Laboratory data

Si (for Ga) | lab-measured | diffusion prefactor D0 3.6 cm²/s